Reported measurements

Experiment gives Ti (Im-3m, β (bcc), low-temperature range of non-Arrhenius data, for Ti, 1173 to 1523 K) an activation energy of diffusion of 31.2 kcal/mol.